The bandgap in lead(II) selenite amounts to around 3.17 eV. Sodium nitrite is a wide-gap material. Its bandgap is 3.14 eV.